Values from experiment

[measured] Ge: longitudinal speed of sound = 5.41 km/s
[measured] LiNbO3: longitudinal speed of sound = 6.6 km/s
[measured] C (Fd-3m, diamond, along [111]): longitudinal speed of sound = 19 km/s
[measured] Pb5Ge3O11 (trigonal, Hill average of single-crystal constants, adiabatic, 298 K): longitudinal speed of sound = 3.105 km/s
[measured] CdS (P63mc, wurtzite, in the basal plane, 300 K): longitudinal speed of sound = 4.22 km/s
[measured] CdI2 (P-3m1, CdI2 type, Hill average of single-crystal elastic constants, 298 K): longitudinal speed of sound = 2.312 km/s
[measured] Pb5(GeO4)(VO4)2 (along [001]): longitudinal speed of sound = 3.45 km/s
[measured] Mn2SnO4 (Fd-3m, polycrystal, spinel): longitudinal speed of sound = 5.99 km/s
[measured] Pb0.47Sn0.53Te (Fm-3m, NaCl type, along [110], 298 K): longitudinal speed of sound = 3.29 km/s
[measured] Be (isotropic): longitudinal speed of sound = 12.89 km/s
[measured] SiC (P63mc, 4H): longitudinal speed of sound = 13.5 km/s
[measured] NaCl (Fm-3m, halite, along [100]): longitudinal speed of sound = 4.75 km/s